Experimental results

## Ge2Sb2Te5 (metastable cubic, for Ge-Te)
Experimental results
bond length: 2.83 Å

## Mo6Br12(H2O)2 (terminal Br, for Mo-Br)
Experimental results
bond length: 2.59 Å

## K3B3O6 (R-3c, K-O(1), two bonds, for K-O)
Experimental results
bond length: 2.801 Å

## K3Mn(CN)6 (P21/c, MDO2 monoclinic, C(1)-N(1), for C-N)
Experimental results
bond length: 1.136 Å

## Mg2Sn (for Mg-Sn)
Experimental results
bond length: 2.93 Å

## Ba3SiO5 (shortest of three Ba-O lengths, for Ba-O)
Experimental results
bond length: 2.674 Å

## MgNd2TiO6 (P21/c, powder, monoclinic perovskite, shortest of three distances, for Mg-O)
Experimental results
bond length: 2.051 Å

## B5H9 (I4mm, tetragonal, for B-B, 158 K)
Experimental results
bond length: 1.66 Å